Laboratory data

Measurements on Tl (hexagonal) yield a superconducting temperature of 2.39 K. By experiment, one obtains for La1.82Sr0.18CuO4 a superconducting temperature of 30 K. Measurements on B4HoRh4 (LuRh4B4 type (oC108)) yield a superconducting temperature of 1.4 K. By experiment, one obtains for YBa2Cu3O7 (oxygen content 7-x) a superconducting temperature of 89 K.